Reported measurements

Mg (in the basal plane, 323 to 523 K) | experimental | linear thermal expansion coefficient 27.7 10⁻⁶/K
Cr3Si (Pm-3n, A15, 300 K) | experimental | linear thermal expansion coefficient 9 10⁻⁶/K
NbC | experimental | linear thermal expansion coefficient 6.84 10⁻⁶/K
NaPO3 (amorphous, melt-quenched metaphosphate glass, nominal composition, 323 to 393 K) | experimental | linear thermal expansion coefficient 22.03 10⁻⁶/K
Nd0.6Sr0.4CoO3 (Pnma, ceramic, orthorhombic GdFeO3-type perovskite, average on heating in air, oxygen content 3-delta) | experimental | linear thermal expansion coefficient 18.3 10⁻⁶/K
CaMgSi2O6 (C2/c, diopside, along a*, 297 to 1273 K) | experimental | linear thermal expansion coefficient 6.1 10⁻⁶/K
Pb (commercial purity) | experimental | linear thermal expansion coefficient 29.5 10⁻⁶/K
Zr (polycrystal, commercially pure, 293 to 373 K) | experimental | linear thermal expansion coefficient 5.04 10⁻⁶/K